composition, source, zone-centre TO phonon [cm⁻¹]
"Si (Fd-3m, diamond, Raman phonon energy, 300 K)", experimental, 508
CuBr, experimental, 127
Si (Si substrate peak), experimental, 520
"AlN (P63mc, wurtzite, A1)", experimental, 608.5
"AlAs (F-43m, zincblende)", experimental, 364
"CdS (wurtzite, A1, 77 K)", experimental, 234.7
"Sn (Fd-3m, diamond, zone-centre optical mode, TO and LO degenerate)", experimental, 202
AlAs, experimental, 363